Reported measurements

## Sb2S3 (film, at 580 nm)
Measured results
refractive index: 3

## BaBe2(PO4)2 (P6/mmm, at 589 nm, minjiangite, along c)
Measured results
refractive index: 1.6